Values from experiment

Al2O3 (polycrystal, continuous fibre (fiber FP)) by measurement -> density 3.95 g/cm³
CsCl (cubic) by measurement -> density 3.99 g/cm³